Na0.9927K0.0073 (polycrystal, for Na, 323 K) by measurement -> diffusion coefficient 2.86e-08 cm²/s